{"formula": "AlSb (F-43m, zincblende, calorimetric, 273 K)", "source": "measured", "Debye temperature [K]": 370}
{"formula": "Ag (limit T to 0 K, calorimetric)", "source": "measured", "Debye temperature [K]": 225}
{"formula": "B (fit where Cv is about half the Dulong-Petit value, calorimetric)", "source": "measured", "Debye temperature [K]": 1250}
{"formula": "LaF3 (hexagonal)", "source": "measured", "Debye temperature [K]": 392}
{"formula": "LiCl (Fm-3m, rock salt, elastic)", "source": "measured", "Debye temperature [K]": 390}
{"formula": "Ge (listed as high-temperature value)", "source": "measured", "Debye temperature [K]": 374}
{"formula": "Tl2Ba2Ca2Cu3O10", "source": "measured", "Debye temperature [K]": 290}
{"formula": "Zn (Debye fit to heat capacity data, calorimetric)", "source": "measured", "Debye temperature [K]": 250}
{"formula": "Mg65Cu25Gd10 (amorphous, elastic)", "source": "measured", "Debye temperature [K]": 274}
{"formula": "PbMo6S8 (Chevrel phase, approximate, effective value at room temperature, calorimetric, 298 K)", "source": "measured", "Debye temperature [K]": 400}
{"formula": "KNa3Al4Si4O16 (nepheline, hexagonal, Hill average from measured single-crystal stiffnesses, elastic, 298 K)", "source": "measured", "Debye temperature [K]": 498}
{"formula": "ZnTe (cubic, mean from f values at 4.2 and 78 K, Debye model)", "source": "measured", "Debye temperature [K]": 175}
{"formula": "Pd (cubic, elastic, 0 K)", "source": "measured", "Debye temperature [K]": 276}
{"formula": "Mn (from heat capacity at T near half the Debye temperature, calorimetric)", "source": "measured", "Debye temperature [K]": 420}
{"formula": "Hg (solid, crystalline state)", "source": "measured", "Debye temperature [K]": 72}
{"formula": "Bi (from 0.3-1.8 K, calorimetric)", "source": "measured", "Debye temperature [K]": 118}
{"formula": "Bi2Te3 (rhombohedral)", "source": "measured", "Debye temperature [K]": 155}
{"formula": "NaCl (Fm-3m, halite)", "source": "measured", "Debye temperature [K]": 280}
{"formula": "Zn (elastic)", "source": "measured", "Debye temperature [K]": 324}
{"formula": "Pt (for T near half the Debye temperature, calorimetric)", "source": "measured", "Debye temperature [K]": 225}
{"formula": "V3Ga (Pm-3n, A15, calorimetric, 293 K)", "source": "measured", "Debye temperature [K]": 400}
{"formula": "Hf", "source": "measured", "Debye temperature [K]": 256}
{"formula": "TiH1.60 (δ, calorimetric)", "source": "measured", "Debye temperature [K]": 383}
{"formula": "Pd (Fm-3m, fcc)", "source": "measured", "Debye temperature [K]": 270}
{"formula": "Ge (Fd-3m, diamond, low-temperature limit, calorimetric)", "source": "measured", "Debye temperature [K]": 374}
{"formula": "CdTe (F-43m, zinc blende, diffraction)", "source": "measured", "Debye temperature [K]": 140}
{"formula": "Pb (fitted to heat capacity near half the Dulong-Petit value, calorimetric)", "source": "measured", "Debye temperature [K]": 88}
{"formula": "Tb (α', at 0 K, elastic)", "source": "measured", "Debye temperature [K]": 177}
{"formula": "Sn (metallic tin)", "source": "measured", "Debye temperature [K]": 200}
{"formula": "Ge (calorimetric, 80 K)", "source": "measured", "Debye temperature [K]": 354}
{"formula": "Mo0.8Re0.2 (Im-3m, bcc, calorimetric)", "source": "measured", "Debye temperature [K]": 420}
{"formula": "Hg (solid, Debye fit near T = 0.3 theta, calorimetric)", "source": "measured", "Debye temperature [K]": 100}